Measurements on OsS2 (298 K) yield a standard entropy of 13 cal/(mol K).

Measurements on Rb2S (298 K) yield a standard entropy of 32 cal/(mol K).

Measurements on BeF2 (α, quartz, 298 K) yield a standard entropy of 13 cal/(mol K).

Measurements on GaAs (F-43m, zincblende, 298 K) yield a standard entropy of 15 cal/(mol K).